Values from experiment

KPb2Cl5 (monoclinic) | lab-measured | density 4.63 g/cm³
Pb (cast) | lab-measured | density 11.368 g/cm³
MgSO3(H2O)6 (hexagonal) | lab-measured | density 1.725 g/cm³
Y2Se3 | lab-measured | density 5.13 g/cm³
Li2ZnSnS4 (calculated from X-ray cell) | lab-measured | density 3.173 g/cm³
Ce (fcc) | lab-measured | density 6.8 g/cm³
Cd (distorted hcp, 298 K) | lab-measured | density 8.65 g/cm³
Hg4In2Te3Cl8 (orthorhombic, calculated from X-ray cell) | lab-measured | density 5.171 g/cm³
H2Mn5(PO4)4(H2O)4 (hureaulite, natural mineral, yellow crystals, specific gravity) | lab-measured | density 3.185 g/cm³
CaB6 (298 K) | lab-measured | density 2.49 g/cm³
Al2SiO5 (P-1, kyanite) | lab-measured | density 3.56 g/cm³
Sm (P63/mmc, β, hcp, phase stabilized by impurities, 723 K) | lab-measured | density 7.353 g/cm³
NaNO3 (soda niter) | lab-measured | density 2.2 g/cm³
Cr (coarsely rounded value) | lab-measured | density 7 g/cm³
Si3N4 (P31c, polycrystal, α) | lab-measured | density 3.192 g/cm³
HgS (cinnabar, specific gravity, rounded) | lab-measured | density 8.1 g/cm³
CaH4(PO4)2(H2O) (specific gravity 60/60 F, 289 K) | lab-measured | density 2.22 g/cm³
SiO (300 K) | lab-measured | density 2.18 g/cm³
Ca10(PO4)6(OH)2 (hydroxyapatite, theoretical density from unit cell) | lab-measured | density 3.16 g/cm³
Fe3O4 (298 K) | lab-measured | density 5.1 g/cm³
Ni2FeAs2 (oregonite, calculated from X-ray cell) | lab-measured | density 6.92 g/cm³
CaCO3(H2O) | lab-measured | density 2.42 g/cm³
Y2(SO4)3(H2O)8 (288 to 298 K) | lab-measured | density 2.56 g/cm³
Cu3AsS4 (enargite, specific gravity of mineral) | lab-measured | density 4.45 g/cm³
YbCl3(H2O)6 (orthorhombic) | lab-measured | density 2.575 g/cm³
Tl5Sb5As8S22 (P21/c, rebulite, directly measured) | lab-measured | density 4.81 g/cm³
MgCl2(H2O)6 (C2/m, bischofite) | lab-measured | density 1.59 g/cm³
DyCl3 | lab-measured | density 3.6 g/cm³
KF (cubic, 140 K) | lab-measured | density 2.5618 g/cm³
LiF (cubic, 293 K) | lab-measured | density 2.635 g/cm³
Be (hexagonal, 293 K) | lab-measured | density 1.87 g/cm³
Cu11GeAsFe4S16 (P-42m, renierite) | lab-measured | density 4.4 g/cm³